Reported measurements

composition, source, cohesive energy [kJ/mol]
"Pd (ccp, heat of atomization at 298 K, 298 K)", measured, 381
As (atomisation enthalpy), measured, 302.5
"Mg (sublimation enthalpy at 298 K, 298 K)", measured, 146.5
Sm (standard enthalpy of atomization), measured, 207
Pd (bulk heat of sublimation), measured, 376.6
"K (sublimation energy at 25 C, 298 K)", measured, 90
Th (enthalpy of atomization), measured, 575
Li (enthalpy of atomization), measured, 162
Li (sublimation enthalpy), measured, 155
S (atomisation enthalpy from standard state), measured, 276.98
"Ru (enthalpy of atomisation at 298 K, not 0 K, 298 K)", measured, 650.6
"U (atomization enthalpy of standard state, 298 K)", measured, 527